Measured properties

Ag (for Ag) was studied experimentally, and its interstitial migration energy equals 0.088 eV.
Ag (Fm-3m, fcc, for Ag) was studied experimentally, and its interstitial migration energy equals 0.09 eV.
AgCl (jump enthalpy, collinear interstitialcy, for Ag) was studied experimentally, and its interstitial migration energy equals 0.018 eV.
Si (positively charged interstitial, for Si, 373 to 423 K) was studied experimentally, and its interstitial migration energy equals 0.85 eV.